formula, source, ferroelectric Curie temperature [°C]
Ca0.9K0.05Ce0.05Bi2Nb2O9, measured, 868
"Bi2.25Nd0.75Ti1.5W0.5O9 (Cmc21, ceramic, orthorhombic Aurivillius m=2)", measured, 617
BaAl1.4Li0.6O2.8F1.2, measured, 150
Pb(Ni0.33Nb0.67)O3 (perovskite), measured, -120
"Ba0.25Sr0.75Nb2O6 (approximate, relaxor with broad peak)", measured, 60
"BaTi0.9Zr0.1O3 (ceramic, approximate, coarse-grained, sintered at 1500 C, tetragonal-cubic transition)", measured, 90
"Pb(Zr0.53Ti0.47)O3 (ceramic, mixed oxide, PbO precursor)", measured, 394
"BaZr0.15Ti0.85O3 (permittivity maximum Tm, at 1 kHz)", measured, 65
"PbTiO3 (tetragonal perovskite, approximate, tetragonal to cubic)", measured, 490
"(Pb(Zn0.3333Nb0.6667)O3)0.91(PbTiO3)0.09 (perovskite, approximate value, at morphotropic phase boundary composition)", measured, 180
K2BiNb5O15, measured, 350
Bi9Ti3Fe5O27, measured, 830